Experimental results

SiO2 (quartz, visible range) was studied experimentally, and its refractive index equals 1.54.
SiO2 (amorphous, film, laser CVD film) was studied experimentally, and its refractive index equals 1.48.
SiO2 (at 488 nm, along c) was studied experimentally, and its refractive index equals 1.559.
As measured, Mg3Ce2(NO3)12(H2O)24 (at 589 nm, hexagonal, along c) is found to have a refractive index of 1.5176.